composition	formation enthalpy (lab-measured) [kJ/mol]
Cu(NO3)2 (orthorhombic)	-302.9
Sr2SiO4 (Pnma, orthorhombic, 298 K)	-2305
TiCl2 (CdI2 type)	-515
AgCl (298 K)	-126
NH2OH (solid, 298 K)	-114.2
DyI3 (hexagonal)	-607
GaAs	-83.7
Be(OH)2 (298 K)	-904
Fe(OH)2 (298 K)	-568.19
Ag2CO3 (298 K)	-506.14
NaI (298 K)	-290
AgF (298 K)	-204.6